Measured properties

BiI3 (for Bi-I) | experimental | bond length 3.1 Å
Al0.015V0.985O2 (M2 (monoclinic), tilted V(2) chain, for V-V) | experimental | bond length 2.9 Å
TiO (Fm-3m, NaCl type, for Ti-O) | experimental | bond length 2.1 Å
Nb6Cl14 (orthorhombic, centrifugal Cl, shorter of two types, for Nb-Cl) | experimental | bond length 2.6 Å
KAlSi3O8 (microcline, Al in fourfold coordination, for Al-O) | experimental | bond length 1.8 Å
Mo4P3 (Mo4P3 type, oP56, approximate average Mo-P distance, for Mo-P) | experimental | bond length 2.5 Å
In (I4/mmm, A6, for In-In, 296 K) | experimental | bond length 3.3 Å
K2PtCl6 (for Pt-Cl) | experimental | bond length 2.3 Å
Cs3As2Cl9 (for As-Cl) | experimental | bond length 2.2 Å
CrNbSi (P-62m, Fe2P type, for Cr-Si) | experimental | bond length 2.3 Å
Cs2NaBiCl6 (for Bi-Cl) | experimental | bond length 2.7 Å
HfSiO4 (I41/amd, hafnon, four longer bonds of HfO8 unit, for Hf-O) | experimental | bond length 2.2 Å
Ca3Cr2Si3O12 (Ia-3d, uvarovite (garnet), octahedral site, for Cr-O) | experimental | bond length 2 Å
CdTh(PO4)2 (brabantite, mean first-shell Th-O distance, for Th-O) | experimental | bond length 2.5 Å
CsCaF3 (Pm-3m, perovskite, for Cs-F) | experimental | bond length 3.2 Å
GaAs (zincblende, for Ga-As, 298 K) | experimental | bond length 2.4 Å
MnF3 (C2/c, powder, monoclinic, VF3 type, middle of three pairs in distorted octahedron, for Mn-F, 291 K) | experimental | bond length 1.9 Å
YBa2Cu3O6.66 (Pmmm, powder, orthorhombic, Y-O2 bond, for Y-O, 296 K) | experimental | bond length 2.4 Å
KCl (rock-salt, for K-Cl) | experimental | bond length 3.1 Å
V3Rh (Pm-3n, A15, for V-V) | experimental | bond length 2.4 Å
Cs2Pt(CN)4(H2O) (Pt-Pt spacing along chain, for Pt-Pt) | experimental | bond length 3.5 Å
Pb0.92Mo6S7.5 (R-3, rhombohedral, shortest distance from M atom in site 1, for Pb-S) | experimental | bond length 2.8 Å
Ag2Te (Fm-3m, anti-fluorite, for Ag-Te) | experimental | bond length 2.8 Å
InOBr (Pmmn, FeOCl type, for In-Br) | experimental | bond length 2.6 Å